| formula | density [g/cm³], measured |
|---|---|
| Na (near STP) | 0.97 |
| AlRb(SO4)2(H2O)12 (Pa-3, 298 K) | 1.9 |
| PbTe (Fm-3m, galenite, solid at the melting point, 1190 K) | 7.7 |
| UO3 (ϑ, hexagonal, X-ray density) | 7.4 |
| Ge (initial density of shock-test sample) | 5.3 |
| Cu | 8.9 |
| Cu3AsS4 (enargite) | 4.4 |
| Ba3NiNb2O9 (P-3m1, 1:2 ordered hexagonal perovskite, theoretical density from lattice parameters) | 6.6 |